compound	unit cell (experimental)
CaAl2Si6O16(H2O)4 (yugawaralite)	b = 13.997 Å
ZnO (P63mc, film, wurtzite, strained sputtered film on Si)	a = 3.231 Å